{"formula": "NaCN (Fm-3m, cubic, NaCl type (NaCN I), along [111], 293 K)", "source": "measured", "longitudinal speed of sound [m/s]": 3403}
{"formula": "W (annealed, 293 K)", "source": "measured", "longitudinal speed of sound [m/s]": 5221}
{"formula": "U (α)", "source": "measured", "longitudinal speed of sound [m/s]": 3370}
{"formula": "PbTe (Fm-3m, NaCl type)", "source": "measured", "longitudinal speed of sound [m/s]": 2900}